Experimental results

formula, source, bond length [Å]
"B4Cl4 (P42/nmc, for B-Cl)", measured, 1.7
"Ba4OCl6 (P63mc, Ba(1) site, for Ba-O)", measured, 2.49
"Ac (Fm-3m, fcc, for Ac-Ac, 298 K)", measured, 3.756
"Fe3(SO4)4(H2O)14 (P-1, roemerite, Fe(1)-O(11), Fe2+ site, for Fe-O)", measured, 2.076
LaN (for La-N), measured, 2.63
"B (P42/nnm, α-tetragonal, tetrahedral single B atom to icosahedron, for B-B)", measured, 1.602
"ZrSi2 (Cmcm, ZrSi2 type, for Zr-Zr)", measured, 3.52
"CdO (NaCl type, for Cd-O)", measured, 2.35
"Po (Pm-3m, α, simple cubic, for Po-Po, 283 K)", measured, 3.345
"Cs2O (R-3m, anti-CdCl2 type, for Cs-O)", measured, 2.86
"Sr2Bi (I4/mmm, La2Sb type, for Sr-Bi)", measured, 3.38
"ReF6 (intramolecular bond in molecular crystal, for Re-F)", measured, 1.823